Values from experiment

As40S60 (amorphous, film, thermal dissolution of Cu layer, reacted Cu-As-S layer growth, for Cu, 360.65 to 410.65 K) | experimental | activation energy of diffusion 1.1 eV
Pd33.3Zr66.7 (amorphous, hydrogenated, approximate value, high-temperature regime, for H, 430 to 490 K) | experimental | activation energy of diffusion 0.7 eV
Ti (Im-3m, β, below about 1200 C, for Ta) | experimental | activation energy of diffusion 1.5 eV
Si (diffusion in hydrogen, only two temperatures, for Tl, 1393 to 1663 K) | experimental | activation energy of diffusion 3.7 eV
Ni62Sn38 (P63/mmc, B8_2, for Ni, in the basal plane) | experimental | activation energy of diffusion 2.2 eV
CsI (for Xe, 423 to 773 K) | experimental | activation energy of diffusion 1 eV
Si (low dopant concentration, for S, 1323 to 1623 K) | experimental | activation energy of diffusion 2.2 eV
InP (for P) | experimental | activation energy of diffusion 5.7 eV